Reported measurements

Tm3Fe5O12 | experimental | unit cell a = 12.33 Å
Li (Im-3m, bcc) | experimental | unit cell a = 3.49 Å
(ZrO2)92(Y2O3)7.8(Tb4O7)0.2 (Fm-3m, powder, cubic (c-ZrO2), as-grown, before annealing) | experimental | unit cell a = 5.14 Å
V2AsC (211 MAX phase) | experimental | unit cell a = 3.11 Å, c = 11.3 Å